## LiAlSi2O6 (C2/c, spodumene HT-C2/c)
Lab-measured results
bulk modulus: 144 GPa

## NaI (Fm-3m, NaCl structure, adiabatic, 298 K)
Lab-measured results
bulk modulus: 15.1 GPa

## BaTe (6-coordinate)
Lab-measured results
bulk modulus: 29.4 GPa

## PbI2
Lab-measured results
bulk modulus: 15.3 GPa

## BeO (P63mc, bromellite)
Lab-measured results
bulk modulus: 210 GPa

## NiO (early compression data re-corrected with NaCl pressure scale)
Lab-measured results
bulk modulus: 170 GPa

## W
Lab-measured results
bulk modulus: 324 GPa

## Nb (from measured elastic constants)
Lab-measured results
bulk modulus: 173.03 GPa